compound, source, activation energy of diffusion [kcal/mol]
"SiO2 (amorphous, fused silica, Herasil silica glass, homogeneous, for Na, 1073 to 1373 K)", measured, 16
"Ag (infinite dilution, for Cu)", measured, 46
"NaAlSi2O6(H2O) (analcite, for H2O)", measured, 17
"Zr (Im-3m, polycrystal, β, for V, 1143 to 1473 K)", measured, 46
"NbC (for C, 2173 to 2573 K)", measured, 79